Reported measurements

| compound | optical gap [eV], measured |
|---|---|
| AsSBr (absorption edge) | 2.67 |
| Gd2.1Lu0.9Al5O12 (Ia-3d, garnet, UV/vis absorption) | 6.17 |
| La2SiO5 (undoped, indirect Tauc plot, diffuse reflectance) | 4.94 |
| V2O5 (direct forbidden transition, along a) | 2.36 |
| C (amorphous, film, diamond-like carbon, Nd:YAG laser-sputtered from graphite, 25% sp2) | 1.0 |
| EuS (Fm-3m, cubic, 4f-5d transition edge) | 1.65 |
| LaMnO3 (Pnma, orthorhombic perovskite, approximate) | 1.1 |
| Mo0.8W0.2S2 (monolayer, PL emission energy, photoluminescence) | 1.82 |
| CuInS2 (I-42d, film, roquesite, direct, unpolarized, absorption, 300 K) | 1.54 |
| K2La2Ti3O10 (powder, undoped, solid-state reaction) | 3.69 |
| GaAs (amorphous, film, flash evaporated at 300 K, annealed at 535 K, Tauc-type plot) | 0.95 |
| Se (polycrystal, hexagonal, from half-maximum of photoconductivity, photoconductivity spectral response) | 1.7 |
| Cs2Au2I6 (I4/mmm, distorted perovskite, optical reflectivity) | 1.31 |
| V2O5 (film, sol-gel, sol with added acetone, annealed 320 °C, Tauc plot) | 2.75 |
| ZnO (P63mc, powder, wurtzite, direct, calcined at 1100 C, UV absorption) | 3.16 |
| ZnS (film, Mn-doped, direct, mixed zincblende-wurtzite, deposited at 250 C, Tauc plot) | 3.44 |